[lab-measured] TlFe2Se2 (2p1/2, for Fe, 100 K): core-level binding energy = 720.94 eV
[lab-measured] MgHPO4 (Mg 2p, for Mg): core-level binding energy = 49.8 eV